Laboratory data

compound & method & unit cell \\
\hline
SrGd2Al2O7 (I4/mmm, powder, Sr3Ti2O7 type) & experiment & a = 3.707 Å, c = 19.8 Å \\
RbI (Fm-3m, rocksalt) & experiment & a = 7.32 Å \\
CuTi3 (SrPb3 type, tP4) & experiment & a = 4.158 Å, c = 3.594 Å \\
Cs2CuBr4 (orthorhombic, 20 K) & experiment & a = 10.069 Å, b = 7.839 Å, c = 12.758 Å \\